{"formula": "Fe0.2Co0.8 (extrapolated to 0 K)", "source": "experimental", "saturation moment per atom [μB]": 1.94}